Experiments find that I2 (rhombic, 298 K) has a standard entropy of 116.1 J/(mol K).
Experiments find that CuCr2O4 (298 K) has a standard entropy of 129.8 J/(mol K).
Experiments find that Cu3As (298.15 K) has a standard entropy of 137.24 J/(mol K).
Experiment gives NaBr (cubic, 298 K) a standard entropy of 87 J/(mol K).